Experimental results

| composition | refractive index, experimental |
|---|---|
| CdTe (at 2000 nm) | 2.7 |
| Na6(SO4)2CO3 (at 589 nm, greatest principal value) | 1.5 |
| YVO4 (I41/amd, at 1060 nm, tetragonal, along c) | 2.2 |
| Si (at 10000 nm, 299 K) | 3.4 |